Experimental results

| compound | Seebeck coefficient [μV/K], lab-measured |
|---|---|
| Zn (along c, 473 K) | 2 |
| Sb (typical value, near room temperature, varies with purity and orientation, 298 K) | 40 |
| Cu2Te1.025 (p-type, holes 6.5-8.0e20 per cm3, 298 K) | 40 |
| CuV2S4 (Fd-3m, spinel, 298 K) | 5.2 |
| Y (in the basal plane, 273 K) | -0.7 |
| K (100 K) | -5.2 |
| LaGe2 | -10 |
| Mo (older Pb reference scale, 1000 K) | 17.16 |
| Mg3Sb2 (polycrystal, 8.7e+17 carriers per cm³, n-type, spark plasma sintered, 298 K) | -550 |
| Ge (1e+14 carriers per cm³, p-type, Ga-doped, 300 K) | 1000 |
| Pt | -5 |
| Cu (298 K) | 1.7 |
| Th (300 K) | -3.2 |
| Ga (100 K) | 0.5 |
| Al65Cu20Co15 (decagonal quasicrystal, in quasiperiodic plane, in the basal plane, 298 K) | -2 |
| PrB6 (Pm-3m, CaB6 type) | -0.6 |